Reported measurements

SrTiO3 (cubic perovskite, bulk) by measurement -> unit cell a = 3.905 Å
TiP (TiP type, hexagonal) by measurement -> unit cell a = 3.499 Å, c = 11.703 Å
K2CuSi4O10 by measurement -> unit cell a = 11.285 Å, b = 8.244 Å, c = 11.065 Å
Fe72.5Ga27.5 (P63/mmc, DO19, minor A2 phase present) by measurement -> unit cell a = 5.223 Å
Ni0.430Ti0.312Fe2.258O4 (Fd-3m, polycrystal, spinel, 298 K) by measurement -> unit cell a = 8.402 Å
InFe1.75Si0.25O4 (R-3m, YbFe2O4 type) by measurement -> unit cell a = 3.303 Å
AgInSe2 (I-42d, chalcopyrite) by measurement -> unit cell a = 6.092 Å, c = 11.64 Å
EuTaO2N (Pm-3m, cubic perovskite) by measurement -> unit cell a = 4.019 Å
Ni3Sn (P63/mmc, Mg3Cd type (D0_19), low-temperature form, Ni-rich limit of homogeneity range) by measurement -> unit cell a = 5.293 Å, c = 4.243 Å
Ba5MnGa2F18 (tetragonal) by measurement -> unit cell a = 20.515 Å, c = 15.403 Å
Mg1.2Fe1.6Sn0.2O4 (Fd-3m, spinel, slowly cooled) by measurement -> unit cell a = 8.418 Å
TaS2 (6R) by measurement -> unit cell a = 3.335 Å, c = 35.85 Å